formula, source, hole mobility [cm²/(V s)]
"Al0.27Ga0.73N (film, 2.3e+19 carriers per cm³, p-type, heavily Mg-doped, MBE-grown)", lab-measured, 0.2
TlInS2, lab-measured, 170
"PbS (Fm-3m, rock-salt, 300 K)", lab-measured, 500
GaSe (298 K), lab-measured, 45
"CdTe (F-43m, zincblende, intrinsic, 300 K)", lab-measured, 80
"InP (intrinsic, nominal value, 298 K)", lab-measured, 150
"B (heavy holes, 300 K)", lab-measured, 2
"C (Fd-3m, diamond, peak value, 110 K)", lab-measured, 6000
"Si (film, 1.5e+19 carriers per cm³, p-type, B-doped, MBE epilayer, Hall)", lab-measured, 42
"Hg0.66Cd0.34Te (film, 3.6e+15 carriers per cm³, p-type epitaxial layer on CdTe, mercury vacancies, 77 K)", lab-measured, 800
"Bi2Te3 (listed as light-hole mobility, 298 K)", lab-measured, 515
Sb2Se3, lab-measured, 50
"GaN (film, approximate, p-type, Ca-implanted with or without P, annealed at 1150 C, Hall)", lab-measured, 7
InP (300 K), lab-measured, 180
"C (Fd-3m, diamond, natural type IIb, boron-doped, exceptional crystal, 298 K)", lab-measured, 2010
"AlSb (F-43m, 1e+17 carriers per cm³, zincblende, 300 K)", lab-measured, 375